Measured properties

KAlSi3O8 (C2/m, at 589 nm, orthoclase, greatest principal value) by measurement -> refractive index 1.526
Nd2(SO4)3(H2O)5 (C2/c, at 589.3 nm, monoclinic C2/c, greatest principal value) by measurement -> refractive index 1.608
(NH4)2Mg(SO4)2(H2O)6 (at 656 nm, middle principal value) by measurement -> refractive index 1.4707
NaNO2 (orthorhombic, least principal value) by measurement -> refractive index 1.34